Reported measurements

formula & method & resistivity [μΩ cm] \\
\hline
Mo4O11 (γ, orthorhombic, along a*, 300 K) & experiment & 2700 \\
Ir (273 K) & experiment & 4.93 \\
Sb & experiment & 50 \\
Pt0.552Rh0.448 (polycrystal, 30 wt% Rh, annealed wire, 77 K) & experiment & 13.3 \\
ZnAu (298 K) & experiment & 7.9 \\
Cs (polycrystal, 293 K) & experiment & 18.9 \\
U (273 K) & experiment & 29 \\
Y (P63/mmc, hcp, 293 K) & experiment & 60.8 \\